Reported measurements

composition	Curie temperature (experimental) [°C]
Ni49.2Mn29.6Ga21.9	93
Cu0.4Zn0.6Fe2O4 (ceramic, spinel)	90
MnAs (magnetism lost gradually on heating up to this temperature)	45
Li0.53Zn0.2Ti0.2V0.03Fe2.04O4 (ceramic, spinel)	472
Ni0.768Mn0.232 (fcc, disordered alloy, 22 wt% Mn)	0
SrFe12O19 (hexagonal ferrite)	450
MnAs (from resistance anomaly; first-order transition with thermal hysteresis)	47
Ni79.5Mo2.5Fe18 (Mo-Permalloy, nominal composition from wt%)	460
Mn2Sb	275
Fe0.7Co0.3	950
Fe3O4 (magnetite, natural, graphical method tending slightly high)	583
Mn0.40Cu0.10Al0.50 (Pm-3m, kappa phase (CsCl type))	126
Y0.4Sm0.7Lu1.3Ca0.6Fe4.4Ge0.6O12 (Ia-3d, film, garnet)	220
Li0.5Fe2.5O4 (spinel)	635
MgFe2O4 (Fd-3m, spinel)	440
Fe3O4 (magnetite, endothermic peak under nitrogen)	585
Fe7S8 (monoclinic pyrrhotite, natural sample)	315
Fe0.312Ni0.468Si0.08B0.14 (amorphous)	277
Fe3GeC0.45 (face-centered cubic T3BCx carbide)	395
Ni0.9433Si0.0567 (solid solution)	160
Ni0.909Pt0.091	245
Cu0.49Mn0.45Fe2.06O4 (ceramic, quenched to room temperature after sintering)	378
Li0.7Fe1.9Ti0.4O4 (ceramic, spinel)	499
Mg1.2Fe1.6Sn0.2O4 (Fd-3m, spinel, slowly cooled)	179
Co	1121
Sr0.8Ca0.2Fe12O19 (ceramic, magnetoplumbite)	462
Mn0.64Zn0.48Fe1.88O4.01	81
Li0.8Fe1.6Ti0.6O4 (ceramic, spinel)	388
Fe62.5Ga37.5 (Pm-3m, L1_2, approximate)	490
Mg1.04Fe1.94V0.02O4 (Fd-3m, ceramic, spinel, quenched from 900 C)	283
MnAs (P63/mmc, α, NiAs type, bulk, structural transition to paramagnetic orthorhombic beta phase)	40
Fe0.879Si0.121	690